Reported measurements

Experiment gives Pd3Pb2Se2 a unit cell of a = 5.893 Å.